Reported measurements

- Mg2B2O5 (at 589 nm, middle principal value): refractive index (lab-measured) 1.66
- Ca4B10O19(H2O)7 (at 589 nm, priceite, natural, Panderma, greatest principal value): refractive index (lab-measured) 1.593
- Mg7(SiO4)3F2 (at 589 nm, humite, least principal value): refractive index (lab-measured) 1.598
- NaAlSi3O8 (at 589 nm, albite, natural, Ab 98.4 An 0.4 Or 1.2 mol%, middle principal value): refractive index (lab-measured) 1.5325
- Al9HSi4Fe2O24 (C2/m, at 589 nm, staurolite, least principal value): refractive index (lab-measured) 1.74
- KAlSi3O8 (at 589 nm, orthoclase, single tabulated index): refractive index (lab-measured) 1.524
- Zn3(PO4)2(H2O)4 (Pnma, at 589 nm, hopeite, middle principal value): refractive index (lab-measured) 1.582
- Al2SiO5 (at 589 nm, kyanite, middle principal value): refractive index (lab-measured) 1.721
- SiO2 (P42/mnm, at 589 nm, stishovite, mean refractive index): refractive index (lab-measured) 1.81
- CsSm(SO4)2(H2O)4 (P21/c, at 435 nm, greatest principal value): refractive index (lab-measured) 1.562
- Ca6Si3O11(OH)2 (P-1, at 589 nm, dellaite, synthetic, greatest principal value): refractive index (lab-measured) 1.664
- Ta2O5 (at 488 nm): refractive index (lab-measured) 2.27
- GaAs (at 1064 nm): refractive index (lab-measured) 3.4785
- ZnSO4 (at 589 nm, zincosite, greatest principal value): refractive index (lab-measured) 1.67
- YF3 (film, at 650 nm, polycrystalline film, average index): refractive index (lab-measured) 1.57
- ZnS (P63mc, at 589.3 nm, wurtzite, along c, 293 K): refractive index (lab-measured) 2.378
- Ca3Al2O6(H2O)18 (at 589 nm, greatest principal value): refractive index (lab-measured) 1.495
- TeO2 (linear index): refractive index (lab-measured) 2.279
- Ca3(AsO4)2(H2O)10 (P-1, at 589 nm, rauenthalite, middle principal value): refractive index (lab-measured) 1.552
- ThO2 (at 589 nm, cubic): refractive index (lab-measured) 2.1113
- Fe2Al2(UO2)2(PO4)4(SO4)(OH)2(H2O)18 (at 589 nm, coconinoite, greatest principal value): refractive index (lab-measured) 1.59
- Mn (at 892 nm): refractive index (lab-measured) 2.97
- Ca1.985Fe0.89Mn0.015Al2.165Ti0.005Si2.955O12(OH) (at 589 nm, epidote, natural, least principal value): refractive index (lab-measured) 1.731
- TiO2 (P42/mnm, at 550 nm, rutile, weighted mean over directions): refractive index (lab-measured) 2.75
- Cu(UO2)2(PO4)2(H2O)8 (at 515 nm, torbernite, air dried to 8 H2O, in the basal plane): refractive index (lab-measured) 1.634
- NaPO3 (amorphous, at 589 nm, metaphosphate glass): refractive index (lab-measured) 1.485
- CaMgSi2O6 (at 589 nm, diopside, natural gem, greatest principal value): refractive index (lab-measured) 1.71
- AlOOH (Pnma, at 589 nm, diaspore, greatest principal value): refractive index (lab-measured) 1.747
- CaTiO3 (at 589 nm, perovskite, orthorhombic, single listed index): refractive index (lab-measured) 2.38
- KFe(SO4)2(H2O)4 (at 589 nm, least principal value): refractive index (lab-measured) 1.582
- As40S15Se45 (amorphous, film, at 632.8 nm, before light exposure): refractive index (lab-measured) 2.845
- SnO2: refractive index (lab-measured) 2.04